compound, source, density [g/cm³]
"Nb3Sb (Pm-3n, β-W)", experimental, 8.83